{"formula": "Al2O3 (ceramic, substrate ceramic with traces of glass)", "source": "measured", "Young's modulus [GPa]": 303}
{"formula": "Al2O3 (approximate rounded value, 298 K)", "source": "measured", "Young's modulus [GPa]": 400}
{"formula": "Si (whisker, tensile along whisker axis)", "source": "measured", "Young's modulus [GPa]": 158}
{"formula": "Lu", "source": "measured", "Young's modulus [GPa]": 68}
{"formula": "MoS2 (monolayer, approximate, in-plane isotropy assumed, in the basal plane)", "source": "measured", "Young's modulus [GPa]": 270}
{"formula": "Si3N4 (amorphous, film, sputtered)", "source": "measured", "Young's modulus [GPa]": 130}
{"formula": "Ru (approximate)", "source": "measured", "Young's modulus [GPa]": 412}
{"formula": "Cu (film, 500 nm electroplated, aged 7 days in air, annealed 200 C then 250 C)", "source": "measured", "Young's modulus [GPa]": 135}
{"formula": "Ti0.7163Cr0.2837 (polycrystal, β (bcc), VRH average of measured single-crystal constants)", "source": "measured", "Young's modulus [GPa]": 110}
{"formula": "Mg (modulus in tension)", "source": "measured", "Young's modulus [GPa]": 44}
{"formula": "ZrSiO4 (I41/amd, zircon)", "source": "measured", "Young's modulus [GPa]": 206}
{"formula": "ThO2 (thorianite, 293 K)", "source": "measured", "Young's modulus [GPa]": 242}
{"formula": "Ni0.99Co0.01 (film, electrodeposited bright plate)", "source": "measured", "Young's modulus [GPa]": 177}
{"formula": "Cu6Sn5 (hexagonal, compression axis 88 degrees from c-axis, along 88° from c, 298 K)", "source": "measured", "Young's modulus [GPa]": 115}
{"formula": "SiC (platelets, tensile, in platelet plane)", "source": "measured", "Young's modulus [GPa]": 480}
{"formula": "Ni75B17Si8 (amorphous)", "source": "measured", "Young's modulus [GPa]": 78}
{"formula": "Mg (polycrystal, as-extruded, basal fibre texture, 298 K)", "source": "measured", "Young's modulus [GPa]": 43}
{"formula": "Ti (polycrystal, commercial-purity titanium, grades 1 and 2, 477.6 K)", "source": "measured", "Young's modulus [GPa]": 96}
{"formula": "Zr", "source": "measured", "Young's modulus [GPa]": 86}
{"formula": "SiC (approximate, isotropic, 293 K)", "source": "measured", "Young's modulus [GPa]": 469}
{"formula": "SiC (platelets)", "source": "measured", "Young's modulus [GPa]": 470}
{"formula": "Ca3Al2O6", "source": "measured", "Young's modulus [GPa]": 145}
{"formula": "Re (P63/mmc, hcp, annealed)", "source": "measured", "Young's modulus [GPa]": 461}
{"formula": "(ZrO2)0.97(Y2O3)0.03 (ceramic, 3 mol% Y2O3)", "source": "measured", "Young's modulus [GPa]": 217}
{"formula": "P (black phosphorus, few-layer nanosheet, along armchair)", "source": "measured", "Young's modulus [GPa]": 27}
{"formula": "Mg2Si", "source": "measured", "Young's modulus [GPa]": 120}
{"formula": "Zr", "source": "measured", "Young's modulus [GPa]": 94}
{"formula": "Pd (polycrystal, drawn)", "source": "measured", "Young's modulus [GPa]": 122}
{"formula": "Si3N4 (whisker, along its axis)", "source": "measured", "Young's modulus [GPa]": 300}
{"formula": "Pb (fcc, 298 K)", "source": "measured", "Young's modulus [GPa]": 16}
{"formula": "Mg2Al4Si5O18 (ceramic, cordierite)", "source": "measured", "Young's modulus [GPa]": 150}
{"formula": "Si ((100) face)", "source": "measured", "Young's modulus [GPa]": 130}